Experimental results

- HfN (cubic, 298 K): resistivity (experimental) 33 μΩ cm
- Ir (ideal pure strain-free limit, residual resistivity subtracted, 273 K): resistivity (experimental) 4.93 μΩ cm
- Na (bulk, 293 K): resistivity (experimental) 4.8 μΩ cm
- Co (973 K): resistivity (experimental) 49.2 μΩ cm
- Pd (metallurgical (wrought) metal, 273 K): resistivity (experimental) 9.93 μΩ cm
- Li (Im-3m, bcc): resistivity (experimental) 8.6 μΩ cm
- Al (conductivity, dc, 298 K): resistivity (experimental) 2.62 μΩ cm
- Pt0.9493Ir0.0507 (polycrystal, annealed): resistivity (experimental) 19 μΩ cm
- Fe (pure, 293 K): resistivity (experimental) 9.8 μΩ cm
- Mg (P63/mmc, hcp): resistivity (experimental) 4.4 μΩ cm
- NdNiO3 (film, 80 nm film on LSAT, 299 K): resistivity (experimental) 600 μΩ cm
- Ta5Ge3 (α, 298 K): resistivity (experimental) 159.9 μΩ cm
- Al (99.996% pure, 293.15 K): resistivity (experimental) 2.6548 μΩ cm
- C24K (stage 2 graphite intercalation compound, in the basal plane): resistivity (experimental) 8.33 μΩ cm
- Ag0.798Pd0.202 (273 K): resistivity (experimental) 10.01 μΩ cm
- Cu (ETP copper, given as conductivity): resistivity (experimental) 1.72 μΩ cm